Values from experiment

In the laboratory, CdCr2Se4 (Fd-3m, spinel) shows a Curie-Weiss temperature of 204 K.